LiLa3GeS7 exhibits a band gap of 3.02 eV. LaMg is a metal, with no band gap.